Reported measurements

Researchers measured UO2 and found that its melting point is 3078 K. When Sm is measured, the melting point is 1340 K. When Ne (solid, freezing temperature at 1 atm) is measured, the melting point is 24.54 K. When Ne (solid, at 1 atm) is measured, the melting point is 24.5 K. When P4S5 is measured, the melting point is 443.15 K. When Pb is measured, the melting point is 600.2 K. When Ti (approximate) is measured, the melting point is 1944 K. When P (red) is measured, the melting point is 870 K. When UB12 (cubic) is measured, the melting point is 2505 K. Researchers measured Na2Te4O9 and found that its melting point is 743 K. Researchers measured Ar (cubic, triple point, solid-liquid coexistence) and found that its melting point is 83.81 K. Researchers measured H2 (solid, normal hydrogen, at triple point pressure) and found that its melting point is 13.94 K. When NiO is measured, the melting point is 2260 K. When B5H11 is measured, the melting point is 150 K. When MnSi (cubic) is measured, the melting point is 1547 K. When CrCs2P3O10 is measured, the melting point is 1310 K.